LaNiMg2 (MgCuAl2 type) by measurement -> unit cell a = 4.23 Å
GaN (P63mc, 6e+19 carriers per cm³, wurtzite, n-type, O-doped bulk crystal, along a, 298 K) by measurement -> unit cell a = 3.19 Å
Fe3O4 (Fd-3m, inverse spinel, 130 K) by measurement -> unit cell a = 8.39 Å
Cr1.15Na0.34Se2 (rhombohedral) by measurement -> unit cell a = 3.62 Å, c = 38.99 Å
CaAu2Ge2 (I4/mmm, ThCr2Si2 type) by measurement -> unit cell a = 4.43 Å, c = 10.23 Å
SmAgS2 (monoclinically distorted YbAgS2 type) by measurement -> unit cell a = 7.78 Å, b = 7.78 Å, c = 12.32 Å
BaMo0.5Ni0.5O3 (perovskite, cubic or pseudocubic cell) by measurement -> unit cell a = 4.02 Å
Pd4Se (tetragonal) by measurement -> unit cell a = 5.23 Å, c = 5.65 Å